compound, source, bond length [Å]
"SeMnO3 (Pnma, powder, orthorhombic perovskite, average over MnO6 octahedron, for Mn-O, 298 K)", measured, 2.232
"BaCeO3 (orthorhombic, average metal-oxygen distance in octahedron, for Ce-O)", measured, 2.24
"SrPt4Ge12 (Im-3, filled skutterudite, for Pt-Ge)", measured, 2.4983
"Nb6F15 (cubic, within Nb6 octahedron, for Nb-Nb)", measured, 2.8
"Tl2Ba2CuO6 (body-centered tetragonal 2-Tl(n=1), in-plane Cu-O, for Cu-O)", measured, 1.93
"Na2CsC60 (Pa-3, primitive cubic, 6:6 and 6:5 bonds equal within error, for C-C)", measured, 1.43
"CaCu1.75P2 (I4/mmm, ThCr2Si2 type, for Ca-P)", measured, 3.05
"TiO2 (Pbca, brookite, average of the six Ti-O bonds, for Ti-O, 698 K)", measured, 1.964
"Bi2Te3 (shorter of two intralayer bonds, for Bi-Te)", measured, 3.06
"Na2Ca3Al2F14 (I213, verneite, mean, 8-coordinate Ca, for Ca-F)", measured, 2.374
"KHF2 (hydrogen-bond donor-acceptor distance, for F-F)", measured, 2.26
"Tm5(BO3)2F9 (C2/c, shortest B-O distance, for B-O, 293 K)", measured, 1.379
"MgSiO3 (perovskite, mean of six, for Si-O)", measured, 1.793
"MoOCl3 (monoclinic, terminal chlorine, for Mo-Cl)", measured, 2.28
"W (bcc, for W-W)", measured, 2.734
"GaS (hexagonal layer structure, for Ga-Ga)", measured, 2.48
"K3Fe2Se4 (Pnma, average of several distances, for Fe-Se)", measured, 2.428
"Ca2SiO4 (Pnma, γ (olivine type), mean, octahedral site A(2), for Ca-O)", measured, 2.41
"KAl3Si3O10(OH)2 (muscovite, average, for K-O)", measured, 2.93
"TiO2 (Pbca, brookite, Ti-O(IIc) bond, for Ti-O, 298 K)", measured, 1.923
Si (for Si-Si), measured, 2.353
"Ti (Im-3m, β (bcc, W type), phase stable above 1173 K, for Ti-Ti)", measured, 2.86
"TiO2 (P42/mnm, rutile type, mean over MO6 octahedron, for Ti-O)", measured, 1.959
"Hg (solid, for Hg-Hg, 227 K)", measured, 3.01